Laboratory data

compound & method & work function [eV] \\
\hline
W ((112) face, relative to W foil reference taken as 4.55 eV) & experiment & 4.76 \\
W (effective value, near-uniform surface of (112) and (110) faces) & experiment & 5.25 \\
Ta & experiment & 4.21 \\
WC & experiment & 4.3 \\